Laboratory data

Measurements on Cu0.818Ni0.182 (polycrystal, for Zn, 1068 to 1278 K) yield an activation energy of diffusion of 214.8 kJ/mol. By experiment, one obtains for Fe (α, low hydrogen concentration, for H) an activation energy of diffusion of 6.66 kJ/mol. By experiment, one obtains for Fe (Fm-3m, fcc (gamma), for Ni) an activation energy of diffusion of 280 kJ/mol. By experiment, one obtains for Ti (alpha, for O, 923 to 1148 K) an activation energy of diffusion of 197 kJ/mol. Measurements on Cr0.0635Ni0.9365 (polycrystal, for Cr, 1223 to 1523 K) yield an activation energy of diffusion of 211.4 kJ/mol. Measurements on Fe (Im-3m, α, bcc, paramagnetic range, for Co) yield an activation energy of diffusion of 257.1 kJ/mol. Measurements on P (α, for P, 295 to 316 K) yield an activation energy of diffusion of 114.7 kJ/mol. By experiment, one obtains for Fe (Im-3m, bcc, paramagnetic alpha-ferrite value, magnetic-order term separated, for Fe, 766 to 1148 K) an activation energy of diffusion of 250.6 kJ/mol. By experiment, one obtains for CdS (for Cd, 1000 to 1420 K) an activation energy of diffusion of 193 kJ/mol. Measurements on Al (chemical diffusion, 0-0.002 at.% Na, for Na, 823 to 923 K) yield an activation energy of diffusion of 134 kJ/mol. Measurements on Fe (for S, 973 to 1173 K) yield an activation energy of diffusion of 231.5 kJ/mol. Measurements on Ni (volume diffusion, for W) yield an activation energy of diffusion of 322 kJ/mol. Measurements on Zr (α, for H) yield an activation energy of diffusion of 45.3 kJ/mol. Measurements on MgO (polycrystal, extrinsic region, undoped, sintered at 1250 C, for O, 1316 to 1409 K) yield an activation energy of diffusion of 282.4 kJ/mol. Measurements on Th (polycrystal, β, for Ta, 1648 to 1933 K) yield an activation energy of diffusion of 210.6 kJ/mol. By experiment, one obtains for In (for Tl, 322 to 430 K) an activation energy of diffusion of 64.9 kJ/mol. Measurements on Cr0.477Ni0.523 (polycrystal, for Ni, 1223 to 1473 K) yield an activation energy of diffusion of 288.9 kJ/mol. By experiment, one obtains for Sn (for Sb, along c, 466 to 499 K) an activation energy of diffusion of 121.8 kJ/mol. Measurements on Nb (above 273 K, for H) yield an activation energy of diffusion of 10.2 kJ/mol. By experiment, one obtains for Ni (chemical diffusion, 0-5 at.% W, for W, 1373 to 1573 K) an activation energy of diffusion of 294.8 kJ/mol. Measurements on Cu0.82Sn0.18 (polycrystal, γ, for Cu, 873 to 998 K) yield an activation energy of diffusion of 74.5 kJ/mol. Measurements on NiS (for Ni, 723 to 873 K) yield an activation energy of diffusion of 89.2 kJ/mol. Measurements on Fe0.68Ni0.32 (intrinsic (partial) diffusion coefficient, 31-33 at.% Ni, for Ni, 1403 to 1629 K) yield an activation energy of diffusion of 303.5 kJ/mol. Measurements on Ni (fcc, for H) yield an activation energy of diffusion of 40 kJ/mol. By experiment, one obtains for Mg1.86Fe0.14SiO4 (olivine, Fe-Mg interdiffusion, for Fe, along c, 1473 to 1673 K) an activation energy of diffusion of 274 kJ/mol. Measurements on Ni (fcc, monovacancy term of two-exponential fit, for Ni) yield an activation energy of diffusion of 278 kJ/mol. Measurements on Cr0.218Fe0.168Ni0.614 (polycrystal, for Fe, 1286 to 1536 K) yield an activation energy of diffusion of 286.7 kJ/mol. By experiment, one obtains for KBr (for Ar, 290 to 570 K) an activation energy of diffusion of 145 kJ/mol. Measurements on Ag (for Pt, 1094 to 1232 K) yield an activation energy of diffusion of 235.7 kJ/mol. Measurements on Cu (for As, 1086 to 1348 K) yield an activation energy of diffusion of 176 kJ/mol. By experiment, one obtains for Ti (β, low-temperature term of two-exponential fit, for Ni, 1200 to 1900 K) an activation energy of diffusion of 133 kJ/mol. By experiment, one obtains for Ti (polycrystal, β, second (low-Q) term of two-exponential fit, for P, 1218 to 1873 K) an activation energy of diffusion of 100.9 kJ/mol.